## CaMg(CO3)2 (dolomite, at 75 cm wavelength, along c)
Measured results
static permittivity: 6.8

## Y2O3
Measured results
static permittivity: 14

## Si (at 10 GHz, resistivity 1000 ohm cm)
Measured results
static permittivity: 11.7

## BaTiO3 (at 1-100 kHz)
Measured results
static permittivity: 1135